Laboratory data

compound & method & unit cell \\
\hline
Ag3Al (P4132, β', A13) & experiment & a = 6.942 Å \\
TiN (Fm-3m, NaCl type) & experiment & a = 4.23 Å \\
Ho2S(SiO4) (orthorhombic) & experiment & a = 6.059 Å, b = 6.904 Å, c = 10.649 Å \\
Pb7Sb8S19 (heteromorphite, monoclinic) & experiment & b = 11.943 Å \\
LiF (Fm-3m, NaCl structure, 299 K) & experiment & a = 4.027 Å \\
Na6.91Ag1.09Ge4Se10 (monoclinic) & experiment & a = 8.101 Å, b = 20.134 Å, c = 13.921 Å \\
CuLiVO4 (orthorhombically distorted spinel) & experiment & a = 5.652 Å, b = 5.81 Å, c = 8.75 Å \\
Bi0.85Tb0.15FeO3 (ceramic, GdFeO3-type orthorhombic, monoclinic perovskite subcell, monoclinic perovskite subcell, nominal composition, coexists with rhombohedral phase, 298 K) & experiment & a = 3.91 Å, b = 3.902 Å, c = 3.91 Å \\